Experimental results

[experimental] Na4(OH)Si3Al3O12 (at 589 nm, OH-sodalite): refractive index = 1.495